Measured properties

Q: What refractive index has been measured for Mg2OHPO4(H2O)3 (at 589 nm, middle principal value)?
A: 1.542.

Q: What refractive index has been measured for Mg2SiO4 (Pnma, at 589 nm, forsterite, middle principal value)?
A: 1.65.

Q: What refractive index has been measured for K5Sm(SO4)4 (at 488 nm, greatest principal value)?
A: 1.59.

Task: give the experimental result for CaB2(SiO4)2 (at 589 nm, danburite, anisotropic crystal).
Answer: refractive index 1.63

Q: What refractive index has been measured for CdTe (film, at 1000 nm)?
A: 3.05.

Q: What refractive index has been measured for PbF2 (infrared)?
A: 1.7.

Q: What refractive index has been measured for BaTiO3 (at 2128.4 nm, tetragonal, melt-grown, in the basal plane, 298 K)?
A: 2.2947.

Task: give the experimental result for PbO (average, nominally visible light, 298 K).
Answer: refractive index 2.61